{"formula": "K (Im-3m, bcc)", "source": "measured", "vacancy migration energy [eV]": 0.038}
{"formula": "PbF2 (Fm-3m, β, for F)", "source": "measured", "vacancy migration energy [eV]": 0.23}
{"formula": "Si (monovacancy, radiation-induced, low temperature)", "source": "measured", "vacancy migration energy [eV]": 0.33}
{"formula": "AgCl (for Ag)", "source": "measured", "vacancy migration energy [eV]": 0.28}
{"formula": "Pb (Fm-3m, fcc, diffusion activation energy minus positron vacancy formation energy)", "source": "measured", "vacancy migration energy [eV]": 0.59}
{"formula": "KI (for K)", "source": "measured", "vacancy migration energy [eV]": 0.6}
{"formula": "KSCN (high-temperature phase, for K)", "source": "measured", "vacancy migration energy [eV]": 0.74}
{"formula": "NaI (for Na, 673 to 833 K)", "source": "measured", "vacancy migration energy [eV]": 0.47}